In the laboratory, PbF2 (Fm-3m, CaF2 structure, 298 K) shows a linear thermal expansion coefficient of 25 10⁻⁶/K.
In the laboratory, Ti3AlCN (along c) shows a linear thermal expansion coefficient of 11 10⁻⁶/K.
According to lab measurements, Ag (83 to 273 K) has a linear thermal expansion coefficient of 17 10⁻⁶/K.
In the laboratory, GaAs (600 K) shows a linear thermal expansion coefficient of 7 10⁻⁶/K.
According to lab measurements, Pt (Fm-3m, fcc (A1), 273 to 373 K) has a linear thermal expansion coefficient of 8.9 10⁻⁶/K.
In the laboratory, Be (mean coefficient, 278 K) shows a linear thermal expansion coefficient of 11 10⁻⁶/K.
In the laboratory, FeF2 (along c, 300 K) shows a linear thermal expansion coefficient of -0.4 10⁻⁶/K.
In the laboratory, Mg (polycrystal, extruded, >99.9% purity) shows a linear thermal expansion coefficient of 29 10⁻⁶/K.
In the laboratory, Os (along c, 300 K) shows a linear thermal expansion coefficient of 5.8 10⁻⁶/K.
In the laboratory, Ti (293 to 673 K) shows a linear thermal expansion coefficient of 10 10⁻⁶/K.
According to lab measurements, H2O (ice, 253 to 272 K) has a linear thermal expansion coefficient of 51 10⁻⁶/K.
According to lab measurements, Be (polycrystal, vacuum hot-pressed, hot extruded, 293 to 478 K) has a linear thermal expansion coefficient of 13 10⁻⁶/K.